Values from experiment

## IrF5 (RhF5 type)
Experimental results
unit cell: a = 12.25 Å, b = 10 Å, c = 5.4 Å

## Ni12P5 (LT, as-cast multiphase sample, 0.1-0.2 at.% Sn)
Experimental results
unit cell: a = 8.646 Å